Reported measurements

compound	Curie temperature (experimental) [K]
GdRh2 (approximate)	72
Ni0.6Cu0.4	216
Bi2NiMnO6 (distorted double perovskite, synthesised at 6 GPa)	140
BaFe12O19 (film, M-type hexaferrite)	738